Measured properties

formula & method & superconducting temperature [K] \\
\hline
Nb79.7Sn6.1Al2.0Ge12.2 (Pm-3n, Cr3Si type) & experiment & 7.15 \\
CeRu3B2 & experiment & 0.68 \\
Na2CsC60 (fcc, sample No. 1, a = 14.132 A) & experiment & 10.5 \\
HgBa2CaCu2O6 (Hg-1212, optimally doped) & experiment & 127 \\
Nb60Zr20Si16C4 (amorphous) & experiment & 4.7 \\
Nd1.86Ce0.14CuO3.97 & experiment & 19.6 \\
Rh0.24Sc0.76 & experiment & 0.88 \\
Ir0.96Pt0.04Te2 (P-3m1, CdI2 type, approximate value, at trigonal-triclinic phase boundary) & experiment & 3.2 \\
YBa2Cu3O7 (ceramic, intragranular, nominal O7-δ) & experiment & 92 \\
InNb3 (Pm-3n, A15, high-pressure, high-temperature synthesis) & experiment & 9.2 \\
Zr0.7Pd0.3 (amorphous) & experiment & 2.53 \\
CsDy2Fe4As4O2 (I4/mmm, 12442 type, maximum Tc) & experiment & 33 \\
Mo3Si (amorphous) & experiment & 7.5 \\
KC8 (stage 1, prepared from HOPG) & experiment & 0.162 \\
YBa2Cu2.94Ga0.06O6.933 (orthorhombic 1-2-3, onset) & experiment & 87 \\
YBa2Cu3O6.9 (approximate, optimized oxygen content) & experiment & 93 \\
Ir0.287O0.14Ti0.573 (E9_3) & experiment & 5.5 \\
Hg (solid, isotope 199Hg) & experiment & 4.18 \\
Cu1.8Mo6S8 & experiment & 10.5 \\
AuZn3 (cubic) & experiment & 1.28 \\
Ba0.6K0.4BiO3 & experiment & 31 \\
TaC0.987 (Fm-3m, NaCl type) & experiment & 9.7 \\
Mg0.47Tl0.53 (Pm-3m, B2) & experiment & 2.75 \\
In0.27Tl0.73 & experiment & 3.64 \\